Laboratory data

According to lab measurements, CeGa6 (P4/nbm, PuGa6 type, for Ce-Ga) has a bond length of 3.2 Å.
In the laboratory, Zr80Pt20 (icosahedral quasicrystal, for Zr-Pt) shows a bond length of 2.9 Å.
According to lab measurements, DyMn2O5 (Pbam, Mn3+ site, square pyramid, two bonds, for Mn-O) has a bond length of 1.9 Å.
In the laboratory, ZrCl (R-3m, 3R, shortest metal-metal distance, approximate, for Zr-Zr) shows a bond length of 3.1 Å.
According to lab measurements, (NH4)4P4O12 (Cmce, P(1)-O(4), bridging oxygen, for P-O) has a bond length of 1.6 Å.
According to lab measurements, Y (P63/mmc, hcp, for Y-Y, 293 K) has a bond length of 3.6 Å.
In the laboratory, La0.8Ca0.2Cr0.87Co0.1Cu0.03O3 (Cr-O2 bond, for Cr-O) shows a bond length of 2 Å.
In the laboratory, NiOOH (C2/m, β, average over distorted octahedron, for Ni-O) shows a bond length of 2 Å.
According to lab measurements, Sb2Se3 (three short bonds, first Sb site, for Sb-Se) has a bond length of 2.7 Å.
According to lab measurements, Cu4Bi4Se9 (for Se-Se) has a bond length of 2.4 Å.
In the laboratory, Na2B18Se16 (P-3, perseleno bridge, for Se-Se, 298 K) shows a bond length of 2.3 Å.
According to lab measurements, Nb3Ge (Pm-3n, A15, for Nb-Nb) has a bond length of 2.6 Å.
In the laboratory, PuFe2 (Fd-3m, Cu2Mg type, Pu-rich, for Fe-Fe) shows a bond length of 2.5 Å.
In the laboratory, KAuO2 (Pmmm, powder, for K-O) shows a bond length of 2.8 Å.
In the laboratory, PrFeO3 (Pnma, powder, orthorhombic perovskite, Pbnm setting, shortest Fe-O, to O(1), for Fe-O) shows a bond length of 2 Å.
According to lab measurements, NaH (Fm-3m, NaCl type (B1), for Na-H) has a bond length of 2.4 Å.
In the laboratory, (ClS)2N(MoCl5(NSCl)) (P21/c, Cl(5), cis to N in anion, for Mo-Cl) shows a bond length of 2.4 Å.
According to lab measurements, MnTe2 (Pa-3, pyrite type, for Te-Te) has a bond length of 2.8 Å.
In the laboratory, RbI (experimental input to 80 K lattice-dynamics calculation, for Rb-I) shows a bond length of 3.6 Å.
According to lab measurements, PbCl4 (intramolecular bond in molecular crystal, for Pb-Cl) has a bond length of 2.4 Å.
According to lab measurements, MgInCu4 (F-43m, for Cu-Cu) has a bond length of 2.5 Å.
According to lab measurements, Tb (for Tb-Tb) has a bond length of 3.5 Å.
According to lab measurements, Al(BH4)3(NH3) (monoclinic, second independent molecule, for Al-N) has a bond length of 1.9 Å.
According to lab measurements, TlI (yellow orthorhombic, for Tl-I) has a bond length of 3.4 Å.
According to lab measurements, Tl2MnF5(H2O) (bridging F, long bond, for Mn-F) has a bond length of 2.1 Å.
In the laboratory, (IBr2)(Sb2F11) (average within the cation, for I-Br) shows a bond length of 2.4 Å.
According to lab measurements, CaH2 (slightly distorted hcp, for Ca-H) has a bond length of 2.3 Å.
In the laboratory, Sm2(SO4)3(H2O)8 (to O(1), one of eight Sm-O, for Sm-O) shows a bond length of 2.4 Å.
In the laboratory, Na2SO3 (P-3, for S-O) shows a bond length of 1.5 Å.
In the laboratory, CdO (for Cd-O) shows a bond length of 2.3 Å.
In the laboratory, Pu (Im-3m, ε, bcc, for Pu-Pu) shows a bond length of 3.1 Å.
According to lab measurements, C (four-coordinate structure, for C-C) has a bond length of 1.5 Å.